Experimental results

compound & method & resistivity [μΩ cm] \\
\hline
Y0.88Ca0.12Ba2Cu3O6.785 (along c, 100 K) & experiment & 3740 \\
C (graphite, conductivity, highly oriented pyrolytic graphite, in the basal plane) & experiment & 40 \\
YBa2Cu3O7 (approximate value, normal state, in the basal plane, 100 K) & experiment & 50 \\
ZrC (Fm-3m, NaCl type (B1), 773 K) & experiment & 97 \\